Experimental results

Experiment gives Nb2O5 (amorphous, film, anodic film on Nb, approximate, Mott-Davis extrapolation) an optical gap of 3.05 eV.
Experiments find that C (amorphous, film, diamond-like carbon, pulsed laser deposited, YAG laser) has an optical gap of 0.98 eV.
Experiment gives CrSi2 (film, rapid thermal processed at 1050 °C, optical measurements, 298 K) an optical gap of 0.35 eV.
Experiments find that SnO2 (film, F-doped, conducting coating on glass, transmittance and reflectance spectra) has an optical gap of 3.75 eV.
Experiment gives AgInSe2 (I-42d, film, chalcopyrite, direct allowed, substrate at 473 K, 9 nm crystallites, optical absorption) an optical gap of 1.19 eV.
Experiments find that LiF (approximate transparency cut-off) has an optical gap of 11.8 eV.
Experiments find that Zn0.97Cr0.02Co0.01O (film, direct, nominal doping 2% Cr, 1% Co, Tauc plot) has an optical gap of 3.17 eV.
Experiment gives WO3 (amorphous, film, electrodeposited for 500 s, direct-allowed Tauc exponent, UV-Vis Tauc plot) an optical gap of 3.19 eV.